Laboratory data

Q: What ferroelectric Curie temperature has been measured for BaTiO3 (ceramic, at 1 kHz, diffuse peak, sub-micron grains)?
A: 125 °C.